Laboratory data

As measured, Er (for Er, in the basal plane, 1475 to 1684 K) is found to have a diffusion prefactor D0 of 4.5 cm²/s.
Fe (fcc, for Fe) was studied experimentally, and its diffusion prefactor D0 equals 0.6 cm²/s.